Q: What magnetic order has been measured for Fe0.378Co0.523Cr0.099?
A: ferromagnetic.

Task: give the experimental result for CaMg2Fe16O27 (W-type hexaferrite).
Answer: magnetic order ferrimagnetic

Q: What magnetic order has been measured for Dy(BrO3)3(H2O)9 (P63/mmc, along c)?
A: ferromagnetic.

Q: What magnetic order has been measured for EuCo2As2 (ThCr2Si2 type, Eu2+ moments, ambient-pressure phase)?
A: antiferromagnetic.

Q: What magnetic order has been measured for FePt (P4/mmm, CuAu type, ordered state)?
A: ferromagnetic.

Q: What magnetic order has been measured for EuH2 (orthorhombic)?
A: ferromagnetic.

Q: What magnetic order has been measured for (NH4)2CuBr4(H2O)2 (tetragonal)?
A: ferromagnetic.

Q: What magnetic order has been measured for TmNiC2?
A: antiferromagnetic.

Q: What magnetic order has been measured for La0.88MnO2.92 (monoclinic)?
A: ferromagnetic.

Q: What magnetic order has been measured for Gd50Ag50 (amorphous, film)?
A: ferromagnetic.

Q: What magnetic order has been measured for MnRuAs (P-62m, Fe2P type)?
A: ferromagnetic.

Q: What magnetic order has been measured for Zr0.9Hf0.1Zn2 (Fd-3m, polycrystal, cubic Laves phase, MgCu2 type, 4.2 K)?
A: ferromagnetic.